| formula | diffusion prefactor D0 [cm²/s], measured |
|---|---|
| ZnSe (powder, 0.1 atm Zn vapor, for Zn, 993 to 1073 K) | 1000 |
| U (α, chemical diffusion, for H, 663 to 903 K) | 0.0195 |